formula, source, superconducting temperature [K]
Ir (fixed-point device reference value), measured, 0.098
B4Ir4Tm (CeCo4B4 type (tP18)), measured, 1.6